MnB (for Mn) | measured | effective paramagnetic moment 2.7 μB
UCu5 (high-temperature Curie-Weiss fit, for U) | measured | effective paramagnetic moment 3.5 μB
K2CoCl4 (room temperature measurement only, for Co, 298 K) | measured | effective paramagnetic moment 4.8 μB
TlFeCl3 (fit below about 80 K, for Fe) | measured | effective paramagnetic moment 5.9 μB
Y0.97Er0.03Rh4B4 (for Er) | measured | effective paramagnetic moment 10 μB
La1.85Sr0.15Cu0.925Ni0.075O4 (tetragonal, fit 15-300 K with temperature-independent term, for Ni) | measured | effective paramagnetic moment 0.74 μB
GdBa2Cu3O7 (oxygen content 6+delta, for Gd) | measured | effective paramagnetic moment 7.7 μB
DyFeSi (P4/nmm, PbFCl type, for Dy) | measured | effective paramagnetic moment 11 μB
MnBr2 (CdI2 type, for Mn) | measured | effective paramagnetic moment 5.8 μB
CrF3 (for Cr, 90 to 300 K) | measured | effective paramagnetic moment 3.9 μB
ErCd (Pm-3m, CsCl type, sample with excess rare earth, for Er) | measured | effective paramagnetic moment 9.2 μB
NdN (for Nd) | measured | effective paramagnetic moment 4 μB
TbRh2Si2 (Curie-Weiss fit 150-300 K, for Tb, along a) | measured | effective paramagnetic moment 10 μB
Pr2PdSi3 (for Pr) | measured | effective paramagnetic moment 3.5 μB
MnTe2 (Pa-3, pyrite, C2, for Mn) | measured | effective paramagnetic moment 5.8 μB
FeTiO3 (R-3, for Fe) | measured | effective paramagnetic moment 5.2 μB